VO (Fm-3m, NaCl structure, X-ray density assuming full site occupancy) by measurement -> density 6.5 g/cm³
K2OsO2Cl4 (tetragonal) by measurement -> density 3.42 g/cm³
ZnO (film) by measurement -> density 5.65 g/cm³
PbTe (Fm-3m, NaCl structure) by measurement -> density 8.25 g/cm³
SnP2O3Cl8 (P-1, X-ray density) by measurement -> density 2.52 g/cm³
Ag3Hg (luanheite, from X-ray cell) by measurement -> density 12.57 g/cm³
PbSO4 (given as specific gravity) by measurement -> density 6.34 g/cm³
O2 (solid, 4.2 K) by measurement -> density 1.542 g/cm³
CdF2 (Fm-3m, fluorite, 295 K) by measurement -> density 6.386 g/cm³
Ti (hexagonal, 298 K) by measurement -> density 4.507 g/cm³
Cu9S5 (digenite, measured density) by measurement -> density 5.546 g/cm³
NiTi (powder, low-temperature monoclinic, X-ray density) by measurement -> density 6.48 g/cm³
Fe (initial density of shock samples) by measurement -> density 7.856 g/cm³
Ag1.18Cu0.82S (mckinstryite, calculated from X-ray cell) by measurement -> density 6.57 g/cm³
Fe2O3 (haematite (α)) by measurement -> density 5.3 g/cm³
Al2O3 (given as specific gravity) by measurement -> density 3.97 g/cm³
AlN (pore-free) by measurement -> density 3.25 g/cm³
Mg5(SiO4)2F2 (chondrodite) by measurement -> density 3.21 g/cm³
Sb2S3 (Pnma, stibnite, 298 K) by measurement -> density 4.6276 g/cm³
Mn7Zn4(AsO4)2(SiO4)2(OH)8 (natural mineral, slightly Mg- and Fe-bearing) by measurement -> density 4.17 g/cm³
Ca5In2Sb6 (orthorhombic, calculated density) by measurement -> density 4.9 g/cm³
Pt0.823Ir0.177 by measurement -> density 21.6 g/cm³
Si3N4 (discontinuous fibre) by measurement -> density 3.18 g/cm³
Cu (Fm-3m, fcc) by measurement -> density 9 g/cm³
Pm by measurement -> density 7.246 g/cm³
CdHo4S7 (C2/m, monoclinic) by measurement -> density 6.41 g/cm³
FeSO4(H2O)7 (monoclinic, 298 K) by measurement -> density 1.898 g/cm³
Bi (293 K) by measurement -> density 9.7 g/cm³
PbO2 (plattnerite) by measurement -> density 9.7 g/cm³
AgCl (Fm-3m, cerargyrite, mineral specific gravity) by measurement -> density 5.55 g/cm³
CuPb2(AsO4)(SO4)(OH) (arsentsumebite, calculated from X-ray cell) by measurement -> density 6.481 g/cm³
Cu4Cl2(OH)6 (atacamite) by measurement -> density 3.7 g/cm³